Measurements on Tl0.5Bi0.5Sr2Ca2Cu3O9 (P4/mmm, tetragonal) yield a superconducting temperature of 115 K.

Measurements on Nb (bcc) yield a superconducting temperature of 9.3 K.

Measurements on Bi2Sr2CaCu2O8 (polycrystal, Bi-2212, Ag-sheathed powder-in-tube tape) yield a superconducting temperature of 95 K.

By experiment, one obtains for UPt3 (zero field; upper of two split transitions) a superconducting temperature of 0.5 K.

Measurements on Bi2Sr2CaCu2O8 (Bi2212) yield a superconducting temperature of 85 K.

By experiment, one obtains for YRe2 (P63/mmc, C14) a superconducting temperature of 1.8 K.

By experiment, one obtains for LaCo1.7Fe0.3B2 a superconducting temperature of 5.8 K.

Measurements on SrCsFe4As4 (P4/mmm, 1144) yield a superconducting temperature of 37 K.

By experiment, one obtains for Bi2Sr2Ca2Cu3O10 (Bi2223, overdoped, onset, oxygen content 10+delta) a superconducting temperature of 108 K.

Measurements on La1.7Bi0.1Sr0.2CuO4 (tetragonal, midpoint, annealed in air at 400 C for 18 h, oxygen content nominal (4-y)) yield a superconducting temperature of 29 K.

By experiment, one obtains for BaPb0.75Bi0.25O3 a superconducting temperature of 11.5 K.

By experiment, one obtains for YOs2 (Laves) a superconducting temperature of 4.7 K.